| composition | second-harmonic coefficient [pm/V], experimental |
|---|---|
| Ba2NaNb5O15 (d33) | 18 |